Measured properties

| compound | Curie-Weiss temperature [K], lab-measured |
|---|---|
| MnS2 | -592 |